tin(IV) selenide (SnSe2)
Band gap: 1.0 eV

BaZnSnSe4
Band gap: 1.88 eV